Measured properties

## Nb (2000 K)
Measured results
density: 8200 kg/m³

## Ge (cubic m3m)
Measured results
density: 5322 kg/m³